Reported measurements

Q: What Curie temperature has been measured for Fe3B (tetragonal)?
A: 783 K.

Task: give the experimental result for Y1.8Ca1.2Fe4.4V0.6O12 (approximate).
Answer: Curie temperature 560 K

Q: What Curie temperature has been measured for ZnMnF6 (R-3, LiSbF6 type)?
A: 9.5 K.

Task: give the experimental result for Pd2MnSn (Fm-3m, Heusler).
Answer: Curie temperature 189 K

Q: What Curie temperature has been measured for La0.7Sr0.3Mn0.9Zn0.1O3?
A: 340 K.

Task: give the experimental result for USbTe (P4/nmm, PbFCl type).
Answer: Curie temperature 129 K

Task: give the experimental result for Tb0.5Ho0.5.
Answer: Curie temperature 78 K

Q: What Curie temperature has been measured for Lu2Co17 (P63/mmc, Th2Ni17 type)?
A: 1196 K.

Q: What Curie temperature has been measured for LaCo2P2?
A: 130 K.

Q: What Curie temperature has been measured for Ho0.5Nd0.5Al2 (in 19 kOe field)?
A: 51 K.

Q: What Curie temperature has been measured for Gd1.5Y1.5Fe4.5Al0.5O12 (garnet)?
A: 493 K.

Q: What Curie temperature has been measured for La0.55Ce0.2Ca0.25MnO3?
A: 213 K.

Task: give the experimental result for YFe11Ti.
Answer: Curie temperature 524 K

Q: What Curie temperature has been measured for LaFe11.6Si1.4C0.6?
A: 250 K.

Task: give the experimental result for MnAs (P63/mmc, NiAs type, first-order transition, on heating).
Answer: Curie temperature 318 K

Q: What Curie temperature has been measured for Fe0.069Pt0.931?
A: 112 K.

Q: What Curie temperature has been measured for Nd0.67Sr0.33MnO3?
A: 206 K.

Task: give the experimental result for Rb0.5Cs0.5CoF3 (6H).
Answer: Curie temperature 62 K

Task: give the experimental result for Er (polycrystal, first-order transition to ferromagnetic cone).
Answer: Curie temperature 19 K

Task: give the experimental result for La0.8Sr0.2MnO3.
Answer: Curie temperature 303 K

Q: What Curie temperature has been measured for SrFe12O19 (M-type hexaferrite)?
A: 746 K.

Task: give the experimental result for Eu0.74Ba0.26S.
Answer: Curie temperature 7.19 K

Q: What Curie temperature has been measured for NaFe3(HPO3)2(H2PO3)6 (ferrimagnetic ordering)?
A: 9.5 K.

Task: give the experimental result for CoFe2O4 (spinel).
Answer: Curie temperature 769 K